Reported measurements

U4O9 by measurement -> heat capacity 292.14 J/(mol K)
SiO2 (crystal II, 298.15 K) by measurement -> heat capacity 44.602 J/(mol K)
Na (293 K) by measurement -> heat capacity 27.73 J/(mol K)
Ge (Fd-3m, diamond) by measurement -> heat capacity 23.41 J/(mol K)
FeS2 (298 K) by measurement -> heat capacity 62.17 J/(mol K)
In2O3 (273 to 373 K) by measurement -> heat capacity 93.5 J/(mol K)
TiO2 (rutile, 298 K) by measurement -> heat capacity 55.08 J/(mol K)
Te (crystalline, 293 K) by measurement -> heat capacity 25.1 J/(mol K)
IrO2 by measurement -> heat capacity 55.64 J/(mol K)
RbCl (283 K) by measurement -> heat capacity 51 J/(mol K)
Ni(NO3)2(H2O)6 (300 K) by measurement -> heat capacity 464 J/(mol K)
Sr (Fm-3m, fcc) by measurement -> heat capacity 25.4 J/(mol K)
AlNH4(SO4)2 (298 K) by measurement -> heat capacity 226 J/(mol K)
P (white, 298 K) by measurement -> heat capacity 23.563 J/(mol K)
Ti (α (hcp), 298 K) by measurement -> heat capacity 25 J/(mol K)
Al2O3 (ceramic, corundum, sintered, density 3.65 g/cm3) by measurement -> heat capacity 74.5 J/(mol K)